Experimental results

AlN (hexagonal) | experimental | linear thermal expansion coefficient 5.3 10⁻⁶/K
Ta (4 K) | experimental | linear thermal expansion coefficient 0.006 10⁻⁶/K
Cr3C2 (293 to 1273 K) | experimental | linear thermal expansion coefficient 11.7 10⁻⁶/K
TiC (ceramic, 98% TiC, 293 to 1273 K) | experimental | linear thermal expansion coefficient 7.4 10⁻⁶/K